Measured properties

- CaAl2Si4O12(H2O)6 (levynite, hexagonal axes): unit cell (lab-measured) a = 13.32 Å
- NH4Cl0.53Br0.47 (solid): unit cell (lab-measured) a = 3.963 Å
- Pb0.82La0.18Zr0.0955Ti0.8595O3 (ceramic, tetragonal perovskite): unit cell (lab-measured) a = 3.958 Å, c = 3.985 Å
- GdPd3 (304 K): unit cell (lab-measured) a = 4.085 Å
- UBe13 (Fm-3c, powder, NaZn13 type, 175 K): unit cell (lab-measured) a = 10.254 Å
- Ag2In2GeS6: unit cell (lab-measured) a = 12.209 Å, b = 7.212 Å, c = 12.198 Å
- Ba2CdSe3 (orthorhombic): unit cell (lab-measured) a = 9.225 Å, b = 4.482 Å, c = 17.871 Å
- W0.66Os0.34 (P42/mnm, sigma, composition approximately 65-67 at.% W): unit cell (lab-measured) a = 9.686 Å, c = 5.012 Å
- Nb3Al (Pm-3n, A15, metastable, argon jet quenched from 1940 C): unit cell (lab-measured) a = 5.18 Å
- CaCO3 (vaterite): unit cell (lab-measured) a = 4.12 Å, c = 8.56 Å
- Bi2CaNaNb3O12: unit cell (lab-measured) a = 5.447 Å, b = 5.477 Å, c = 32.722 Å
- ThNi2 (P6/mmm, AlB2 type): unit cell (lab-measured) a = 3.95 Å, c = 3.83 Å
- Ce2O3 (hexagonal A-type): unit cell (lab-measured) a = 3.89 Å, c = 6.059 Å
- Cs3C60 (bcc-A15, 298 K): unit cell (lab-measured) a = 11.783 Å
- Ca3ZrCoGe3O12 (Ia-3d, garnet): unit cell (lab-measured) a = 12.54 Å
- Zn0.57Fe2.43O4.215 (γ, cation-deficient spinel): unit cell (lab-measured) a = 8.401 Å
- K(IF5)3F: unit cell (lab-measured) a = 13.535 Å
- ZrO2 (Fm-3m, cubic fluorite, extrapolated to 0 K): unit cell (lab-measured) a = 5.09 Å
- TlAsS2 (lorandite): unit cell (lab-measured) a = 12.28 Å, b = 11.3 Å, c = 6.101 Å
- MgNb14O35F2 (powder): unit cell (lab-measured) a = 20.628 Å, b = 3.825 Å, c = 19.098 Å
- Mn(TaO3)2 (manganotantalite, orthorhombic, Pcan setting): unit cell (lab-measured) a = 5.77 Å, b = 14.45 Å, c = 5.1 Å
- SrB4O7 (orthorhombic): unit cell (lab-measured) a = 4.426 Å, b = 10.707 Å, c = 4.234 Å
- Ti5Si3 (P63/mcm, D8_8, Mn5Si3 type): unit cell (lab-measured) a = 7.47 Å, c = 5.16 Å
- Al2O3 (η, contains trace water): unit cell (lab-measured) a = 7.92 Å